[measured] K5HMn3V12O39(H2O)10 (triclinic): unit cell = a = 11.82 Å, b = 16.56 Å, c = 11.26 Å